MnSi (298 K) was studied experimentally, and its formation enthalpy equals -58.8 kJ/mol.

CrF2 (298 K) was studied experimentally, and its formation enthalpy equals -778 kJ/mol.

As measured, CsH is found to have a formation enthalpy of -55 kJ/mol.

As measured, SrCO3 (strontianite, 298 K) is found to have a formation enthalpy of -1218 kJ/mol.

As measured, Ca(OH)2 (298 K) is found to have a formation enthalpy of -986.59 kJ/mol.

Bi2O3 was studied experimentally, and its formation enthalpy equals -584 kJ/mol.

As measured, Tl5Te2Cl (298 K) is found to have a formation enthalpy of -377.1 kJ/mol.

As measured, K2O2 (298 K) is found to have a formation enthalpy of -496 kJ/mol.